Experimental results

Task: give the experimental result for Bi2Se3 (9e+19 carriers per cm³, high carrier concentration, nonparabolic band, along c).
Answer: electron mass 0.25 m_e

Task: give the experimental result for InN (Γ conduction band minimum).
Answer: electron mass 0.07 m_e

Q: What electron mass has been measured for GaAs?
A: 0.067 m_e.

Task: give the experimental result for Si (transverse).
Answer: electron mass 0.2 m_e

Q: What electron mass has been measured for GaP (n-type, apparent mass at 119 um wavelength, depends on photon energy, longitudinal, 106 to 152 K)?
A: 4.8 m_e.

Q: What electron mass has been measured for Cu2O (Pn-3m)?
A: 0.98 m_e.

Task: give the experimental result for HgTe (4.4 K).
Answer: electron mass 0.031 m_e

Task: give the experimental result for GaAs (conductivity).
Answer: electron mass 0.067 m_e

Task: give the experimental result for Ag2S (polycrystal, α, acanthite).
Answer: electron mass 0.29 m_e

Q: What electron mass has been measured for GaAs (band edge, 300 K)?
A: 0.063 m_e.

Task: give the experimental result for GaAs (band edge, low temperature, consensus of experiments).
Answer: electron mass 0.067 m_e

Q: What electron mass has been measured for PbS (Fm-3m, NaCl type, longitudinal, 4.2 K)?
A: 0.1 m_e.

Q: What electron mass has been measured for ZnO (averaged effective mass)?
A: 0.27 m_e.

Task: give the experimental result for ZnSe (4.2 K).
Answer: electron mass 0.16 m_e

Task: give the experimental result for ZnTe (F-43m, zincblende).
Answer: electron mass 0.13 m_e

Q: What electron mass has been measured for CdSe (mean value)?
A: 0.13 m_e.

Task: give the experimental result for Si (mean effective mass).
Answer: electron mass 0.33 m_e

Task: give the experimental result for Si (transverse, 4.2 K).
Answer: electron mass 0.19 m_e

Task: give the experimental result for Si (transverse, 4.2 K).
Answer: electron mass 0.19 m_e

Q: What electron mass has been measured for Hg0.91Mn0.09Te (3e+16 carriers per cm³, 295 K)?
A: 0.0064 m_e.

Task: give the experimental result for PbSe (Fm-3m, NaCl-type, density-of-states).
Answer: electron mass 0.048 m_e

Q: What electron mass has been measured for Hg0.8Cd0.2Te (F-43m, zincblende, 77 K)?
A: 0.005 m_e.

Task: give the experimental result for SiC (wurtzite, six-layer hexagonal cell).
Answer: electron mass 0.6 m_e

Task: give the experimental result for GaAs (F-43m, zincblende, 300 K).
Answer: electron mass 0.065 m_e

Task: give the experimental result for ZnO.
Answer: electron mass 0.32 m_e

Task: give the experimental result for Ge (band curvature mass, single valley, longitudinal, 298 K).
Answer: electron mass 1.6 m_e

Q: What electron mass has been measured for In2O3 (Ia-3, bixbyite)?
A: 0.35 m_e.

Q: What electron mass has been measured for Ba8Cu4.92Si5.92Ge34.57Sn0.41 (Pm-3n, polycrystal, 9.6e+19 carriers per cm³, type-I clathrate, n-type, derived from transport measurements, 300 K)?
A: 1.4 m_e.

Task: give the experimental result for GaN (average over directions if wurtzite).
Answer: electron mass 0.2 m_e

Q: What electron mass has been measured for CdTe (F-43m, zincblende, density-of-states, 300 K)?
A: 0.1 m_e.

Task: give the experimental result for Si (density-of-states, per valley).
Answer: electron mass 0.34 m_e

Task: give the experimental result for InP (Gamma minimum).
Answer: electron mass 0.08 m_e